| compound | monoclinic angle β [°], measured |
|---|---|
| CaAl2Si6O16(H2O)4 (yugawaralite, 13 K) | 111.07 |
| P4S5 (β) | 115.65 |
| Mn2(OH)3I (botallackite type) | 93.03 |
| LiN2H3BH3 (α, 298 K) | 122.33 |
| BiPO4 (powder, monoclinic P21/n) | 103.69 |
| BiPO4 (high-temperature form) | 96.24 |
| Mn4Mg(AsO4)2(OH)4(H2O)4 (akrochordite) | 99.49 |
| Ca2Mn3(PO4)3O2(H2O)3 (robertsite) | 96 |
| Mn2(PO4)(OH) (triploidite) | 108.23 |
| P4S9 (monoclinic, P21/n setting) | 104.94 |
| CaSO4(H2O)2 (gypsum) | 127.4 |
| Pb(VO)2(PO4)2(H2O)3 | 90.22 |